Experimental results

- FeF2 (P42/mnm, rutile type): unit cell (measured) a = 4.67 Å, c = 3.3 Å